Values from experiment

Re (hcp, 298 K) was studied experimentally, and its heat capacity equals 25.4 J/(mol K).